O (ε, to ζ phase) | measured | transition pressure 96 GPa
Rb (bcc, to fcc (Rb-II)) | measured | transition pressure 7 GPa
Fe2O3 (R-3c, hematite, to ζ-Fe2O3 (distorted perovskite), on compression, 298 K) | measured | transition pressure 49 GPa
GaN (P63mc, wurtzite, approximate, to rocksalt or NiAs structure) | measured | transition pressure 50 GPa
La (P63/mmc, dhcp (hP4-La type), to fcc cF4-Cu type, 298 K) | measured | transition pressure 2.3 GPa
AgNO3 (II-III phase boundary, 373 K) | measured | transition pressure 3.43 GPa
KHSO4 (I, to IV, 474.7 K) | measured | transition pressure 0.1961 GPa
Sc2(WO4)3 (second structural transition, to second monoclinic phase, 298 K) | measured | transition pressure 1.6 GPa
CsMnO4 (I, to II, 373 K) | measured | transition pressure 1.26 GPa
Sn (body-centred tetragonal, to bcc, onset; bct and bcc coexist up to 52 GPa) | measured | transition pressure 40 GPa
CsN3 | measured | transition pressure 0.4 GPa
BaWO4 (I41/a, scheelite, to monoclinic fergusonite structure, onset, 298 K) | measured | transition pressure 7 GPa
MnO (unidentified intermediate phase, approximate, to B8 NiAs structure, on compression, 298 K) | measured | transition pressure 120 GPa
P (violet, to black P, irreversible, 298 K) | measured | transition pressure 8.3357 GPa
CoCrFeMnNi (fcc, to hcp, neon medium, cold rolled) | measured | transition pressure 7.1 GPa
PuBi (P4/mmm, MnHg type, to cP2-CsCl type, 298 K) | measured | transition pressure 42 GPa